Experimental results

- Si (shock stress, second transition, from intermediate state, along [110]): transition pressure (measured) 128 kbar